Ti3Ir is metallic, so its band gap is 0 eV. Consider BaTiS3, which has a band gap of 0.3 eV.